Laboratory data

As measured, Ca2SiO4 (approximate, 293 K) is found to have a density of 2.97 g/cm³.
As measured, MgAl2(PO4)2(OH)2 (lazulite) is found to have a density of 3.09 g/cm³.
Cu5FeS4 (bornite) was studied experimentally, and its density equals 5.06 g/cm³.
As measured, Al2(OH)3PO4 (monoclinic) is found to have a density of 2.7 g/cm³.
BaAlF5 (powder, α, orthorhombic) was studied experimentally, and its density equals 4.53 g/cm³.
As measured, Cu2Pb5(SO4)3(CO3)(OH)6 (caledonite, calculated from X-ray cell) is found to have a density of 5.69 g/cm³.
BaCu3(VO4)2(OH)2 (vesignieite, calculated specific gravity) was studied experimentally, and its density equals 4.682 g/cm³.
As measured, BaSO4 (Pnma, barite, printed as specific gravity) is found to have a density of 4.5 g/cm³.
As measured, Ca3Al2(SiO4)3 (Ia-3d, garnet) is found to have a density of 3.596 g/cm³.
As measured, BaTiSi3O9 (P-6c2, benitoite, measured specific gravity) is found to have a density of 3.64 g/cm³.
HfN (cubic, theoretical (X-ray) density) was studied experimentally, and its density equals 13.84 g/cm³.
As measured, Ca8H2(PO4)6(H2O)5 (octacalcium phosphate, triclinic, approximate) is found to have a density of 2.61 g/cm³.
As measured, MgAl2O4 is found to have a density of 3.57 g/cm³.
Au0.448Pd0.552 was studied experimentally, and its density equals 15.6 g/cm³.
FeSO4(H2O)7 (P21/c, melanterite, 298 K) was studied experimentally, and its density equals 1.8972 g/cm³.
As measured, TlGaGeSe4 (orthorhombic, calculated from X-ray cell) is found to have a density of 5.692 g/cm³.
As measured, SrCrO4 (288 K) is found to have a density of 3.895 g/cm³.
As measured, NH4FeBP2O8(OH) (monoclinic, calculated from X-ray cell) is found to have a density of 2.628 g/cm³.
As measured, Pb5(AsO4)3Cl (apatite, calculated from unit cell) is found to have a density of 7.28 g/cm³.
As measured, Ta2O5 (α) is found to have a density of 8.37 g/cm³.
LaPO4 (P21/c, monazite, calculated from cell) was studied experimentally, and its density equals 5.08 g/cm³.
As measured, Sb2S3 (stibnite, listed as specific gravity) is found to have a density of 4.64 g/cm³.
FeSO4(H2O)7 (melanterite) was studied experimentally, and its density equals 1.9 g/cm³.
As measured, Cr (electrolytic chromium, 99.9%) is found to have a density of 7.2 g/cm³.